Values from experiment

[measured] SrHgSnSe4 (orthorhombic): unit cell = a = 21.9 Å, b = 21.91 Å, c = 13.5 Å
[measured] KFeS2 (monoclinic): unit cell = a = 7.05 Å, b = 11.28 Å, c = 5.4 Å
[measured] H2S (powder, face-centred cubic, same within 1% over the temperature range, 20.4 to 155 K): unit cell = a = 5.77 Å
[measured] AgBr: unit cell = a = 5.76 Å
[measured] Pt2Si (tetragonal): unit cell = a = 3.93 Å, c = 5.91 Å
[measured] Ca6(Si6O17)(OH)2 (xonotlite): unit cell = a = 17.03 Å, c = 7.01 Å
[measured] B4C (hR15): unit cell = a = 5.61 Å, c = 12.14 Å
[measured] BaCd11 (tetragonal): unit cell = a = 12.02 Å, c = 7.74 Å
[measured] W18O49 (γ-tungsten oxide (WO2.72), monoclinic): unit cell = a = 18.28 Å, b = 3.77 Å, c = 13.98 Å
[measured] Hf2Cs(PO4)3 (R-3c, rhombohedral): unit cell = a = 8.54 Å, c = 24.81 Å
[measured] Cu2ZnSnS4 (kesterite): unit cell = a = 5.43 Å, c = 10.84 Å
[measured] V2O5 (α): unit cell = a = 11.52 Å, b = 3.57 Å, c = 4.37 Å
[measured] Tl2S (R-3, carlinite): unit cell = a = 12.12 Å, c = 18.18 Å
[measured] Pb2Ru2O6.5 (F-43m, powder, pyrochlore): unit cell = a = 10.25 Å
[measured] Pd5Zn21 (γ-brass): unit cell = a = 9.09 Å
[measured] CdCuSb (C1): unit cell = a = 6.26 Å